Values from experiment

Researchers measured GaCl3 (P-1) and found that its melting point is 77.8 °C.

Researchers measured Ti0.85Hf0.15 (bcc β, congruent minimum of solidus and liquidus) and found that its melting point is 1650 °C.

When CrSi2 (P6222, C40) is measured, the melting point is 1570 °C.

Researchers measured Pt20P7 (incongruent (peritectic)) and found that its melting point is 590 °C.

Researchers measured CaSiO3 (high-temperature polymorph, not wollastonite) and found that its melting point is 1544 °C.

Researchers measured Mg4Al10Si2O23 and found that its melting point is 1454 °C.

Researchers measured PbF2 and found that its melting point is 820 °C.

Researchers measured YbCl3 and found that its melting point is 843 °C.

Researchers measured Na2GeS3 (congruent) and found that its melting point is 643 °C.

Researchers measured Sb2S3 (Bi2S3 type) and found that its melting point is 550 °C.

Researchers measured CdCl2 and found that its melting point is 563 °C.

Researchers measured InP (under phosphorus dissociation pressure, 27.5 atm) and found that its melting point is 1062 °C.

When GeI4 is measured, the melting point is 144 °C.

When P2O5 (Pnma, orthorhombic) is measured, the melting point is 580 °C.

Researchers measured Pt (fcc) and found that its melting point is 1772 °C.

Researchers measured SnF2 (monoclinic) and found that its melting point is 219 °C.

Researchers measured Gd and found that its melting point is 1311 °C.

When WO2 is measured, the melting point is 1550 °C.

Researchers measured MgI2 (melts with decomposition) and found that its melting point is 634 °C.

Researchers measured Ag11SnSb3S12 (congruent) and found that its melting point is 647 °C.

Researchers measured LaZn and found that its melting point is 815 °C.

When Ar (solid, printed as freezing point) is measured, the melting point is -189.2 °C.

When Li2CdGeS4 is measured, the melting point is 892.2 °C.

When ZnI2 (ZnCl2 type) is measured, the melting point is 446 °C.

When CrCl2 (approximate) is measured, the melting point is 820 °C.

Researchers measured S (S8 rings) and found that its melting point is 115 °C.

When PrScO3 (orthorhombically distorted perovskite, approximate value) is measured, the melting point is 2200 °C.

When SrCl2(H2O)6 (incongruent, to dihydrate) is measured, the melting point is 61.6 °C.

When Na2Mn3(SO4)4 is measured, the melting point is 715 °C.

When Ca3Al2O6 (cubic, incongruent) is measured, the melting point is 1535 °C.

Researchers measured Li2Si2O5 and found that its melting point is 1033 °C.

Researchers measured Na0.33V2O5 (C2/m, powder, β, endothermic peak on heating in air at 10 °C/min) and found that its melting point is 658 °C.